Another example is strontium pyrotantalate, with a band gap of around 4.6 eV.

What is the band gap of tantalum(III) nitride? It has none, as it is a metal.

Consider Sr₅Ta₄O₁₅, which has a band gap of 4.75 eV.

BTa₂ is metallic, so its band gap is 0 eV.